Some typical values of the band gap are 0 eV for tantalum trialuminide and 0.14 eV for tantalum trisulfide.